Experimental results

| composition | linear thermal expansion coefficient [10⁻⁶/K], experimental |
|---|---|
| Si3N4 (amorphous, film, high-temperature CVD, representative value) | 4 |
| MgF2 (tetragonal, along c) | 14 |
| InSb (F-43m, sphalerite, 298 K) | 5.1 |
| SiC (ceramic, commercial sintered ceramic) | 4.1 |
| Nb (bcc) | 7.88 |
| CaWO4 (along c, 80 to 300 K) | 12.7 |
| Al (99.2% Al, 303 to 333 K) | 23.94 |
| Os (along c, 298 K) | 5.6 |
| Al2O3 (ceramic, alumina, 298 K) | 6.7 |
| NaF (293 K) | 36 |
| Ti2InC (polycrystal, 211 MAX phase) | 9.5 |
| BaSO4 (barite, along a, 298 to 1158 K) | 20.7 |